Values from experiment

composition & method & elastic constant C11 [GPa] \\
\hline
NaBr (295 K) & experiment & 40.1 \\
CsI (298 K) & experiment & 24.34 \\
KAl3Si3O10(OH)2 (muscovite, natural crystal, monoclinic treated as hexagonal, 298 K) & experiment & 178 \\
Be2SiO4 (phenacite, 298 K) & experiment & 341.9 \\